TeO2 (paratellurite, 293 K) was studied experimentally, and its elastic constant C11 equals 56 GPa. As measured, YNi2B2C (300 K) is found to have an elastic constant C11 of 284 GPa. As measured, La3Ga5.5Nb0.5O14 (langanite) is found to have an elastic constant C11 of 192.99 GPa. As measured, Pb (Fm-3m, fcc, 296 K) is found to have an elastic constant C11 of 49.66 GPa. As measured, CsI (Pm-3m, CsCl type, 298 K) is found to have an elastic constant C11 of 24.46 GPa. As measured, NH4Cl (solid, 155 K) is found to have an elastic constant C11 of 46.4 GPa. Co79Al10W11 (Pm-3m, L1_2, at liquid helium temperature) was studied experimentally, and its elastic constant C11 equals 271 GPa. Fe (Im-3m, bcc, 600 K) was studied experimentally, and its elastic constant C11 equals 209.4 GPa. As measured, RbCl (Fm-3m, rock-salt) is found to have an elastic constant C11 of 36.5 GPa. MgSiO3 (orthorhombic perovskite) was studied experimentally, and its elastic constant C11 equals 520 GPa. Ti (P63/mmc, α (hcp), 298 K) was studied experimentally, and its elastic constant C11 equals 160 GPa. As measured, CsCl (Pm-3m, cesium chloride) is found to have an elastic constant C11 of 36.4 GPa. As measured, RbMnF3 (300 K) is found to have an elastic constant C11 of 117.4 GPa. KCl (Fm-3m, NaCl type, adiabatic, 298 K) was studied experimentally, and its elastic constant C11 equals 40.69 GPa. KF (300 K) was studied experimentally, and its elastic constant C11 equals 65.6 GPa. As measured, CoO (below Néel temperature, 110 K) is found to have an elastic constant C11 of 307 GPa. As measured, TlBr (180 K) is found to have an elastic constant C11 of 40.56 GPa. As measured, Fe (cubic, 298 K) is found to have an elastic constant C11 of 228.1 GPa. As measured, Al71Ni16Co13 (decagonal quasicrystal (S1-type superstructure)) is found to have an elastic constant C11 of 234.3 GPa. As measured, ZnS (hexagonal, constant electric field, 298 K) is found to have an elastic constant C11 of 123.4 GPa. As measured, H2O (ice, hexagonal, 257 K) is found to have an elastic constant C11 of 13.5 GPa. As measured, ZrC (Fm-3m, rock salt (B1)) is found to have an elastic constant C11 of 470 GPa. Sn2P2S6 (298 K) was studied experimentally, and its elastic constant C11 equals 42 GPa. As measured, ZrO2 (cubic) is found to have an elastic constant C11 of 410 GPa.